Laboratory data

formula & method & work function [eV] \\
\hline
Si & experiment & 4.4 \\